Reported measurements

Q: What density has been measured for HgS (specific gravity relative to water)?
A: 8.124 g/cm³.

Q: What density has been measured for Zn (at STP)?
A: 7.13 g/cm³.

Q: What density has been measured for Ti0.9064Cr0.0936 (bcc, brine quenched)?
A: 4.725 g/cm³.

Q: What density has been measured for Zn2(AsO4)(OH) (P-1, paradamite, measured specific gravity)?
A: 4.55 g/cm³.

Q: What density has been measured for LaFe0.95Zn0.05O3 (Pnma, powder, orthorhombic perovskite, Pbnm)?
A: 6.658 g/cm³.

Q: What density has been measured for SiO2 (beta cristobalite)?
A: 2.2 g/cm³.

Task: give the experimental result for Cr2O3 (hexagonal).
Answer: density 5.2 g/cm³

Q: What density has been measured for NaCl (rocksalt)?
A: 2.164 g/cm³.